compound, source, superconducting temperature [K]
La (approximate value), measured, 5